Q: What optical gap has been measured for CaFe2O4?
A: 1.82 eV.

Q: What optical gap has been measured for SrTiO3 (perovskite)?
A: 3.2 eV.

Q: What optical gap has been measured for Bi2(Te0.93Se0.07)3 (film, 3.4e+19 carriers per cm³, n-type, not corrected for Burstein-Moss shift, FTIR transmission, 298 K)?
A: 0.19 eV.

Task: give the experimental result for TmC82 (endohedral fullerene Tm@C82, Cs isomer, Cs cage isomer, absorption onset, optical conductivity onset).
Answer: optical gap 0.6 eV